[measured] LiF (at 1350 nm): refractive index = 1.4
[measured] AlO(OH) (at 589 nm, diaspore, natural, about 1.6% SiO2 and 1.4% Fe2O3, middle principal value): refractive index = 1.7
[measured] CaH4(PO4)2 (at 589 nm, middle principal value): refractive index = 1.6
[measured] GaAs (at 10600 nm): refractive index = 3.2
[measured] MgSO4(H2O)3 (Pbca, at 589 nm, least principal value): refractive index = 1.5
[measured] LiNbO3 (at 1500 nm, approximate): refractive index = 2.2
[measured] KNO3 (at 253 nm, least principal value): refractive index = 1.4
[measured] LiNbO3 (at 587.6 nm): refractive index = 2.3
[measured] HAl(UO2)4(PO4)4(H2O)40 (P42/n, at 589 nm, uranospathite, middle principal value): refractive index = 1.5
[measured] K2MnF5 (at 486 nm, least principal value): refractive index = 1.4
[measured] Na2Cu(SO4)2(H2O)2 (P21/c, at 589 nm, kroehnkite, greatest principal value): refractive index = 1.6
[measured] Al4(OH)10SO4(H2O)10 (at 589 nm, greatest principal value): refractive index = 1.5
[measured] SrAl3(AsO4)(SO4)(OH)6 (R-3m, at 589 nm, kemmlitzite, along c): refractive index = 1.7
[measured] ZnS (at 589 nm, wurtzite, in the basal plane): refractive index = 2.4
[measured] (NH4)3UO2F5 (at 589 nm, in the basal plane): refractive index = 1.5
[measured] Na4Ca(SO4)3(H2O)2 (at 589 nm, least principal value): refractive index = 1.5
[measured] C (Fd-3m, diamond, yellow light): refractive index = 2.4
[measured] In2O3 (Ia-3, at 800 nm, cubic bixbyite): refractive index = 2
[measured] Na2Fe(CN)5NO(H2O)2 (at 589 nm, orthorhombic, greatest principal value): refractive index = 1.6
[measured] Pb2(UO2)3(AsO4)2(OH)4(H2O)5 (P21/m, at 589 nm, hügelite, least principal value): refractive index = 1.9
[measured] MgF2 (at 600 nm): refractive index = 1.4
[measured] KClO4 (at 589 nm, middle principal value, 298 K): refractive index = 1.5
[measured] Li2SO3(H2O) (at 589 nm, greatest principal value): refractive index = 1.6
[measured] K2Cr2O7 (at 589 nm, middle principal value, 298 K): refractive index = 1.7